Experimental results

formula	melting point (lab-measured) [°C]
Se (grey hexagonal)	221